Reported measurements

compound & method & work function [eV] \\
\hline
Zr0.9U0.1C (Richardson plot value with fitted A, 1750 K) & experiment & 3.94 \\
Ag (film) & experiment & 4.41 \\